Experimental results

| formula | refractive index, experimental |
|---|---|
| Na(NH4)2Rh(NO2)6 | 1.68 |
| BaF2 (at 3800 nm) | 1.458 |
| GaP (F-43m, sphalerite) | 3.2 |
| SrCO3 (at 589 nm, orthorhombic, least principal value) | 1.52 |